- Co(NH3)6(PF6)2 (Fm-3m, K2PtCl6 type): unit cell (measured) a = 11.94 Å
- Al6Si2O13 (mullite, orthorhombic): unit cell (measured) a = 7.55 Å, b = 7.69 Å, c = 2.88 Å
- Ti0.66Zr0.22Hf0.12 (ω): unit cell (measured) a = 4.76 Å, c = 2.899 Å
- KBr (Fm-3m, rock salt): unit cell (measured) a = 6.57 Å
- BaTiO3 (Pm-3m, cubic perovskite, 423 K): unit cell (measured) a = 4.01 Å
- HfP2O7 (Pa-3, K6_1): unit cell (measured) a = 8.18 Å
- Hg4GeS6 (low-temperature, monoclinic): unit cell (measured) a = 12.34 Å
- ZnGeAs2 (I-42d, chalcopyrite, 298 K): unit cell (measured) a = 5.671 Å, c = 11.153 Å
- Sr6Co5O14.70 (R-3): unit cell (measured) a = 9.459 Å, c = 12.469 Å
- (NH4)2SiF6 (Fm-3m, K2PtCl6 type): unit cell (measured) a = 8.38 Å
- Fe3W2 (rhombohedral, hexagonal cell): unit cell (measured) a = 4.738 Å, c = 25.726 Å
- BaPrF6 (RbPaF6 type): unit cell (measured) a = 8.024 Å, b = 11.58 Å, c = 5.616 Å
- Cr7C3 (complex hexagonal, 298 K): unit cell (measured) a = 13.98 Å, c = 4.523 Å
- (SnSe)1.15(V1.23Se2)1 (film, VSe2 sublattice of misfit layer compound): unit cell (measured) a = 3.408 Å
- Na3Li5Mn5O9 (R-3m): unit cell (measured) a = 3.356 Å, c = 26.12 Å
- VN (fcc): unit cell (measured) a = 4.129 Å
- Na3O(CN) (Pm-3m, anti-perovskite): unit cell (measured) a = 4.543 Å
- K3Bi (BiF3 type (D03)): unit cell (measured) a = 8.805 Å
- PbAs2S4 (orthorhombic): unit cell (measured) a = 5.95 Å, b = 3.68 Å, c = 13.68 Å
- Mg5Gd (F-43m, Cd45Sm11 type): unit cell (measured) a = 22.344 Å
- Mg3B7O13Cl (boracite, orthorhombic): unit cell (measured) a = 8.54 Å, b = 8.54 Å
- BaCo0.4Fe11.6O18.6F0.4 (P63/mmc, magnetoplumbite, along c, 298 K): unit cell (measured) c = 23.15 Å
- TmAuSn (F-43m, powder, MgAgAs type): unit cell (measured) a = 6.591 Å
- TiC (fcc, 298 K): unit cell (measured) a = 4.326 Å
- SmAlO3 (rhombohedral, hexagonal cell, 1123 K): unit cell (measured) a = 5.341 Å, c = 12.99 Å
- NpSe (Fm-3m, NaCl type): unit cell (measured) a = 5.804 Å
- NpN (Fm-3m, NaCl type): unit cell (measured) a = 4.887 Å
- Ca2Co(AsO4)2(H2O)2 (β-roselite): unit cell (measured) a = 5.89 Å, b = 7.69 Å, c = 5.56 Å
- Cs2TeF4O (powder, orthorhombic, Cs2SbF5 type): unit cell (measured) a = 6.65 Å, b = 14.53 Å, c = 7.04 Å
- Fe (γ, 1185 K): unit cell (measured) a = 3.633 Å
- SmOBr: unit cell (measured) a = 3.95 Å, c = 7.909 Å
- LiBr (298 K): unit cell (measured) a = 5.49 Å